PbSO4 (barite type) by measurement -> unit cell a = 8.482 Å, b = 5.398 Å, c = 6.959 Å
U3Si (I4/mcm, δ, phase stable below 765 C) by measurement -> unit cell a = 6.03 Å, c = 8.696 Å